ZnSe (0 K value from Varshni fit, 0 K) | experimental | band gap 2.81 eV
CdS (film, cubic, doped with 0.5 at% In) | experimental | band gap 2.49 eV
Na2KSb (cesium-treated photocathode) | experimental | band gap 1.0 eV
CdS (direct; zincblende or wurtzite not distinguished) | experimental | band gap 2.42 eV
CsI | experimental | band gap 6.1 eV
Nb2O5 (crystalline counterpart of passive film) | experimental | band gap 3.15 eV
AlSb (F-43m, zincblende, indirect, 4 K) | experimental | band gap 1.7 eV
AgCl (approximate) | experimental | band gap 3.3 eV
ZnO (Al-doped) | experimental | band gap 3.1 eV
InN (P63mc, wurtzite, recommended value, from Varshni fit, 0 K) | experimental | band gap 0.69 eV
ZnS (0 K) | experimental | band gap 3.91 eV
AlN (P63mc, wurtzite, 5 K) | experimental | band gap 6.28 eV
CdTe (exciton position extrapolated to 300 K plus binding energy, piezoreflectance, 300 K) | experimental | band gap 1.53 eV
ZnSe (bulk crystal) | experimental | band gap 2.7 eV
Na2ZnSn2Se6 (orthorhombic) | experimental | band gap 2.05 eV
CdGeP2 (I-42d, chalcopyrite, quoted for Mn-doped material) | experimental | band gap 1.72 eV
Bi2Te3 | experimental | band gap 0.1 eV
CdTe (direct, optical band gap) | experimental | band gap 1.5 eV
Al2O3 (γ) | experimental | band gap 7.5 eV
NaCl (from Wannier series limit, n=1 and 2 lines, optical exciton series) | experimental | band gap 8.72 eV
AgIn5S8 (300 K) | experimental | band gap 1.8 eV
AlSb (F-43m, zincblende, conduction band minimum at X, 300 K) | experimental | band gap 1.62 eV
PdO | experimental | band gap 0.8 eV
CdO (polycrystal, indirect, degenerate n-type, lower electron concentration (1-4e19 cm-3), photocurrent quantum-yield spectra) | experimental | band gap 0.9 eV
SnSe (orthorhombic) | experimental | band gap 0.9 eV
InP (extrapolated to 0 K, Varshni fit, 0 K) | experimental | band gap 1.43 eV
CuInS2 (I-42d, chalcopyrite, direct, A exciton series limit, wavelength-derivative reflection, 77 K) | experimental | band gap 1.61 eV
AgAsS2 (indirect, polarization perpendicular to crystal axis, indirect absorption edge, 295 K) | experimental | band gap 2.08 eV
LiInS2 (orthorhombic) | experimental | band gap 3.57 eV
InSb (zincblende, 298 K) | experimental | band gap 0.18 eV
CdS (n-type) | experimental | band gap 2.5 eV
ZnS (bulk, 298 K) | experimental | band gap 3.8 eV